Measured properties

compound & method & heat capacity [J/(mol K)] \\
\hline
AlN (ceramic, hot-pressed, 298 K) & experiment & 30.4 \\
SrF2 (274 K) & experiment & 68.4 \\
Gd2O3 (298.15 K) & experiment & 105.5 \\
Fe2O3 (printed as molar C_V, 298 K) & experiment & 104.2 \\
NiSO4(H2O)6 (α, tetragonal, green) & experiment & 327.9 \\
W (average specific heat) & experiment & 23.9 \\
HgBr2 (from polynomial fit to data, 298.15 K) & experiment & 75.311 \\
Y2.7Yb0.3Al5O12 (Ia-3d, garnet, 10 at% Yb-doped, approximate) & experiment & 390 \\